Laboratory data

| formula | ionisation energy [eV], measured |
|---|---|
| CdSe | 6.65 |
| CdSe (film, sintered nanocrystal film, surface in air) | 5.92 |